Values from experiment

In the laboratory, MgO (298 K) shows a band gap of 7.65 eV.